[lab-measured] GeCu2O4 (spinel): Curie-Weiss temperature = -89 K
[lab-measured] K2IrCl6: Curie-Weiss temperature = -32 K
[lab-measured] Bi1.6Cr0.8Nb1.6O7 (Fd-3m, pyrochlore, Curie-Weiss fit at or below 150 K; oxygen content 7-δ): Curie-Weiss temperature = -3.6 K
[lab-measured] GdRh5 (high-temperature phase, measured unannealed): Curie-Weiss temperature = 38 K
[lab-measured] CuSO4(H2O)5 (field along magnetic axis): Curie-Weiss temperature = -0.6 K
[lab-measured] Fe4(Fe(CN)6)3(H2O)14.5: Curie-Weiss temperature = 14.7 K
[lab-measured] Ce2In3 (fit above about 73 K): Curie-Weiss temperature = -8 K
[lab-measured] Bi0.5Ca0.5MnO3 (orthorhombic, fitted between magnetic ordering and charge-ordering temperatures, not high-temperature paramagnetic range): Curie-Weiss temperature = 5 K